Experimental results

Task: give the experimental result for C (graphite, natural crystal, in the basal plane, 78 K).
Answer: resistivity 20 μΩ cm

Task: give the experimental result for In0.50Pb0.50 (298 K).
Answer: resistivity 31.92 μΩ cm

Q: What resistivity has been measured for Li (295 K)?
A: 9.52 μΩ cm.

Task: give the experimental result for Cd (at normal temperature, along c).
Answer: resistivity 7.79 μΩ cm

Task: give the experimental result for Ag (defect contribution subtracted, 298 K).
Answer: resistivity 1.61 μΩ cm

Q: What resistivity has been measured for Zn (hexagonal, 293 K)?
A: 5.91 μΩ cm.

Q: What resistivity has been measured for Ag (99.999% pure or purer, bulk, total resistivity, 273.15 K)?
A: 1.467 μΩ cm.

Q: What resistivity has been measured for Pt (Fm-3m, fcc, limit for highest purity, annealed, 273 K)?
A: 9.81 μΩ cm.

Task: give the experimental result for Os (hcp, 293 K).
Answer: resistivity 9.66 μΩ cm

Task: give the experimental result for La0.2Y0.8B6 (ceramic, sintered, 298 K).
Answer: resistivity 54.7 μΩ cm

Q: What resistivity has been measured for Mo (1373 K)?
A: 34.5 μΩ cm.

Task: give the experimental result for Pt (printed as conductivity).
Answer: resistivity 10.7 μΩ cm

Q: What resistivity has been measured for Au (fcc, 273 K)?
A: 2.19 μΩ cm.

Task: give the experimental result for W (bcc, 293 K).
Answer: resistivity 5.5 μΩ cm

Q: What resistivity has been measured for Mo (conductivity, phonon-limited (ideal) part, 300 K)?
A: 5.29 μΩ cm.

Task: give the experimental result for Fe0.56Ni0.44 (45% Ni by weight).
Answer: resistivity 45 μΩ cm

Task: give the experimental result for Ce.
Answer: resistivity 75 μΩ cm

Task: give the experimental result for Co (residual resistivity 0.45 uohm cm included, 83 K).
Answer: resistivity 1.24 μΩ cm

Q: What resistivity has been measured for Cr (298 K)?
A: 14.1 μΩ cm.

Task: give the experimental result for Ir (residual resistivity subtracted, 1500 K).
Answer: resistivity 34.02 μΩ cm

Q: What resistivity has been measured for Pt0.848Ir0.152 (293 K)?
A: 27.4 μΩ cm.

Task: give the experimental result for Zn (P63/mmc, hcp, along c, 273 K).
Answer: resistivity 5.59 μΩ cm

Q: What resistivity has been measured for CrO2 (P42/mnm, rutile, approximate, 298 K)?
A: 300 μΩ cm.

Q: What resistivity has been measured for Co (P63/mmc, hcp, 298 K)?
A: 6.3 μΩ cm.